According to lab measurements, AlSb (F-43m, at 1100 nm, zinc-blende) has a refractive index of 3.45.
In the laboratory, BaO (Fm-3m, rock salt) shows a refractive index of 1.93.
In the laboratory, Nd0.1Y0.9Al3(BO3)4 (at 589.3 nm, in the basal plane) shows a refractive index of 1.7769.
In the laboratory, Na2H2P2O7 (at 589 nm, greatest principal value) shows a refractive index of 1.517.